YbPd2Si2 is a metal (E_g = 0 eV). Palladium monosulfide (PdS) exhibits a bandgap of 1.6 eV. P3Pd7 has no bandgap: it is a metal. Ce3PdIn11 is a metallic conductor, and has no bandgap.